Reported measurements

Al2O3 (approximate value, 298 K) by measurement -> static permittivity 8.8
Y2BaCu0.75Zn0.25O5 (Pnma, ceramic, microwave frequency) by measurement -> static permittivity 14
GaAs (298 K) by measurement -> static permittivity 12
SiO2 (amorphous, at 10 kHz, 1273 K) by measurement -> static permittivity 3.9
Sr(Nd0.5Nb0.5)O3 (ceramic, microwave) by measurement -> static permittivity 37
(K0.44Na0.52Li0.04)(Nb0.86Ta0.10Sb0.04)O3 (ceramic, poled ceramic, along poling axis, constant stress) by measurement -> static permittivity 2300
SrTiO3 (Mn-doped, about 0.01 wt%, 300 K) by measurement -> static permittivity 220
Ca3TaGa3Si2O14 (langasite type, along a, 298 K) by measurement -> static permittivity 16.5
SrTiO3 (approximate, relative permittivity) by measurement -> static permittivity 300
Nd2O3 (film, thin film) by measurement -> static permittivity 11.7
InSb (300 K) by measurement -> static permittivity 16.7
CaF2 (film, epitaxial MBE film on Si) by measurement -> static permittivity 6.8